Reported measurements

According to lab measurements, Al (Fm-3m, fcc) has a Debye temperature of 395 K.
According to lab measurements, PbF2 (Fm-3m, fluorite, from room-temperature elastic constants, Hill average, elastic, 298 K) has a Debye temperature of 218.8 K.
In the laboratory, Ba8Pt2.7Ge41.8 (type-I clathrate, from fit to thermal expansion) shows a Debye temperature of 231 K.
In the laboratory, Na (Im-3m, bcc, from specific heat between θ/2 and θ, calorimetric) shows a Debye temperature of 160 K.
According to lab measurements, AlSb (F-43m, zincblende, calorimetric, 200 K) has a Debye temperature of 402 K.
According to lab measurements, Be (fit where Cv is about half the Dulong-Petit value, calorimetric) has a Debye temperature of 1000 K.
In the laboratory, Ba8Au6Ge40 (type-I clathrate, diffraction) shows a Debye temperature of 251 K.
In the laboratory, La3Se4 (calorimetric) shows a Debye temperature of 195 K.
According to lab measurements, Zn3As2 (tetragonal) has a Debye temperature of 290 K.
According to lab measurements, Te (calorimetric) has a Debye temperature of 152 K.
In the laboratory, AgCl (from measurements near half the Debye temperature) shows a Debye temperature of 180 K.
According to lab measurements, Mn2SiO4 (derived from measured elastic moduli at T, elastic, 300 K) has a Debye temperature of 535 K.